Band gap
- nickel tungsten oxide (NiWO₄): 2.97 eV
- zirconium tungstate: 4.0 eV